Y2(SO4)3(H2O)8 (C2/c, at 589 nm, least principal value) by measurement -> refractive index 1.543
NH4H2PO4 (at 365.3 nm, along c, 298 K) by measurement -> refractive index 1.497
(NH4)3H6Al(MoO4)6(H2O)7 (at 589 nm, least principal value) by measurement -> refractive index 1.7
(NH4)2ZnCl4 (at 589 nm, middle principal value) by measurement -> refractive index 1.59
CaMg(SiO3)2 (C2/c, at 589 nm, diopside, greatest principal value, 298 K) by measurement -> refractive index 1.694
GaAs0.75P0.25 (polycrystal, at 780 nm, Se- or Te-doped, n~1e18 cm-3, 300 K) by measurement -> refractive index 3.52
ZnGeP2 (I-42d, at 10600 nm, chalcopyrite, along c) by measurement -> refractive index 3.11
CaMnSiO4 (at 589 nm, glaucochroite, middle principal value) by measurement -> refractive index 1.723
Si (amorphous, film, in infrared transparent range) by measurement -> refractive index 3.4
BaTiO3 (tetragonal (point group 4mm), along c) by measurement -> refractive index 2.365
BeAl2O4 (alexandrite (chrysoberyl), Cr-doped, along c) by measurement -> refractive index 1.7346
KH2PO4 (at 404.656 nm, relative to air, in the basal plane, 298 K) by measurement -> refractive index 1.5234
Rb2Cu(SO4)2(H2O)6 (at 589 nm, middle principal value) by measurement -> refractive index 1.4906
PbU4O13(H2O)4 (Cmc21, at 589 nm, fourmarierite, least principal value) by measurement -> refractive index 1.863
LiNbO3 (at 190.7 nm, along c) by measurement -> refractive index 2.07
Mg0.4Fe1.6SiO4 (Pnma, at 589 nm, olivine, greatest principal value) by measurement -> refractive index 1.835